Experimental results

## Ir (Fm-3m, fcc, reference-temperature value, expansion taken linear in T)
Lab-measured results
volume thermal expansion coefficient: 16 10⁻⁶/K

## U (Cmcm, α, 298 to 573 K)
Lab-measured results
volume thermal expansion coefficient: 44 10⁻⁶/K

## Yb (three times linear coefficient)
Lab-measured results
volume thermal expansion coefficient: 75 10⁻⁶/K

## HIO3 (mean over range, 83 to 195 K)
Lab-measured results
volume thermal expansion coefficient: 110 10⁻⁶/K

## C60
Lab-measured results
volume thermal expansion coefficient: 61 10⁻⁶/K

## PbS (galena, 293 to 873 K)
Lab-measured results
volume thermal expansion coefficient: 58 10⁻⁶/K

## Kr (solid, 80 K)
Lab-measured results
volume thermal expansion coefficient: 1070 10⁻⁶/K

## MgAl2O4
Lab-measured results
volume thermal expansion coefficient: 21 10⁻⁶/K